Reported measurements

formula	core-level binding energy (lab-measured) [eV]
Sc (3s, for Sc)	51